{"formula": "SiC (polycrystal, approximate)", "source": "experimental", "Knoop hardness [kgf/mm²]": 2400}
{"formula": "Bi2Te3", "source": "experimental", "Knoop hardness [kgf/mm²]": 155}
{"formula": "MgF2 (ceramic, hot pressed)", "source": "experimental", "Knoop hardness [kgf/mm²]": 576}
{"formula": "TiB2 (160 g load)", "source": "experimental", "Knoop hardness [kgf/mm²]": 3500}
{"formula": "W2C (hexagonal, 100 g load)", "source": "experimental", "Knoop hardness [kgf/mm²]": 2150}
{"formula": "Al2SiO4F2 (topaz)", "source": "experimental", "Knoop hardness [kgf/mm²]": 1190}
{"formula": "ZnSe (300 K)", "source": "experimental", "Knoop hardness [kgf/mm²]": 150}
{"formula": "Ti5Si3 (100 g load)", "source": "experimental", "Knoop hardness [kgf/mm²]": 986}